{"formula": "Fe3C (298 K)", "source": "measured", "heat capacity [J/(mol K)]": 105.8}
{"formula": "Sc", "source": "measured", "heat capacity [J/(mol K)]": 24.5}
{"formula": "Fe3O4 (293 K)", "source": "measured", "heat capacity [J/(mol K)]": 148}
{"formula": "Pt", "source": "measured", "heat capacity [J/(mol K)]": 24.4}
{"formula": "Al (commercial-purity 1060 aluminium)", "source": "measured", "heat capacity [J/(mol K)]": 24.3}
{"formula": "HgO (red form, 298.15 K)", "source": "measured", "heat capacity [J/(mol K)]": 45.73}
{"formula": "Pt (273 K)", "source": "measured", "heat capacity [J/(mol K)]": 25.63}
{"formula": "Mo2N (approximate, 294 K)", "source": "measured", "heat capacity [J/(mol K)]": 60.3}
{"formula": "Na (Im-3m, bcc, 298 K)", "source": "measured", "heat capacity [J/(mol K)]": 28.24}
{"formula": "KClO4", "source": "measured", "heat capacity [J/(mol K)]": 112.5}
{"formula": "S (face-centred orthorhombic)", "source": "measured", "heat capacity [J/(mol K)]": 23.5}
{"formula": "Rh (Fm-3m, fcc, 298.15 K)", "source": "measured", "heat capacity [J/(mol K)]": 24.98}
{"formula": "Zn (mean over range, 273 to 373 K)", "source": "measured", "heat capacity [J/(mol K)]": 25.71}
{"formula": "Cr2N (approximate, 294 K)", "source": "measured", "heat capacity [J/(mol K)]": 69}
{"formula": "Y (column labelled Cv in source, 298 K)", "source": "measured", "heat capacity [J/(mol K)]": 26.5}
{"formula": "Mn (293 to 373 K)", "source": "measured", "heat capacity [J/(mol K)]": 24.6}
{"formula": "Yb2O3 (298 K)", "source": "measured", "heat capacity [J/(mol K)]": 115.4}
{"formula": "NaF (298 K)", "source": "measured", "heat capacity [J/(mol K)]": 46.02}
{"formula": "MnO2 (273 K)", "source": "measured", "heat capacity [J/(mol K)]": 55.2}
{"formula": "MgCl2(H2O)6", "source": "measured", "heat capacity [J/(mol K)]": 319}
{"formula": "Ti (polycrystal, alpha, commercial purity, 99.5% Ti, 298 K)", "source": "measured", "heat capacity [J/(mol K)]": 24.8}
{"formula": "Na2SO4", "source": "measured", "heat capacity [J/(mol K)]": 137.4}
{"formula": "NaI (fcc, 298 K)", "source": "measured", "heat capacity [J/(mol K)]": 52.1}
{"formula": "NaAlSi3O8 (analbite, 298.15 K)", "source": "measured", "heat capacity [J/(mol K)]": 204.8}
{"formula": "Ce (mean over 0-100 C, 273 to 373 K)", "source": "measured", "heat capacity [J/(mol K)]": 25.2}
{"formula": "Cu (Fm-3m, fcc, 99.95% Cu, 0.04% O, 293 K)", "source": "measured", "heat capacity [J/(mol K)]": 24.5}
{"formula": "NbB2 (298.16 K)", "source": "measured", "heat capacity [J/(mol K)]": 49.41}
{"formula": "SiO2 (amorphous, fused silica, 293 K)", "source": "measured", "heat capacity [J/(mol K)]": 45.3}
{"formula": "Tl (293 K)", "source": "measured", "heat capacity [J/(mol K)]": 26.3}
{"formula": "Sn (white, 293 K)", "source": "measured", "heat capacity [J/(mol K)]": 26.8}
{"formula": "W (mean over range, 273 to 373 K)", "source": "measured", "heat capacity [J/(mol K)]": 25.4}
{"formula": "SiO2 (amorphous, fused silica, 298 K)", "source": "measured", "heat capacity [J/(mol K)]": 43.98}